Ce6Si4S17 exhibits a forbidden gap of about 2.56 eV. CeCoIn5 is a metallic conductor, and has no forbidden gap.